Values from experiment

## Ba0.2La0.8CoO3 (relative to Fe metal; low-energy line, low-spin trivalent and tetravalent sites, for Fe, 295 K)
Experimental results
isomer shift: 0.12 mm/s

## (Mg0.93Fe0.07)3Si2O5(OH)4 (chrysotile, against Fe metal; octahedral Fe2+, for Fe, 298 K)
Experimental results
isomer shift: 1.14 mm/s

## Y2Fe14B (8j2 site, vs alpha-Fe, for Fe, 298 K)
Experimental results
isomer shift: 0.03 mm/s

## Fe1.7Mg0.3Al4Si2O10(OH)4 (chloritoid, relative to Fe; octahedral Fe2+, for Fe, 298 K)
Experimental results
isomer shift: 1.15 mm/s

## CsBi2 (relative to BaAl4, converted from 133Ba/CaF2 reference via CsCl, for Cs, 4.2 K)
Experimental results
isomer shift: -0.209 mm/s

## K4Ru(CN)6(H2O)3 (relative to Ru metal, for Ru, 4.2 K)
Experimental results
isomer shift: -0.22 mm/s

## Na3H2IO6 (127I, relative to I-, for I)
Experimental results
isomer shift: 0.88 mm/s

## Fe2O3 (maghemite, tetrahedral A-site Fe3+, vs alpha-Fe, approximate, for Fe, 298 K)
Experimental results
isomer shift: 0.26 mm/s

## WCl6 (184W, against W(Re) source, for W, 4.2 K)
Experimental results
isomer shift: -0.1 mm/s

## Sb2O3 (relative to CaSnO3 source at room temperature, for Sb, 77 K)
Experimental results
isomer shift: -11 mm/s

## K2TeO4 (against 125I/Cu, for Te, 80 K)
Experimental results
isomer shift: -0.87 mm/s

## Fe5C2 (powder, χ-carbide, site II, relative to alpha-Fe, in used catalyst, for Fe, 295 K)
Experimental results
isomer shift: 0.36 mm/s

## Fe5C2 (χ, against α-Fe; site with largest field, for Fe, 298 K)
Experimental results
isomer shift: 0.26 mm/s

## FeN0.099 (austenite (fcc), vs α-Fe at RT; Fe with 1 N neighbour; random-structure fit, for Fe)
Experimental results
isomer shift: 0.08 mm/s

## NpGe3 (237Np, against NpAl2, for Np, 4.2 K)
Experimental results
isomer shift: 0.76 mm/s

## Sn (β, against SnO2, for Sn, 300 K)
Experimental results
isomer shift: 2.55 mm/s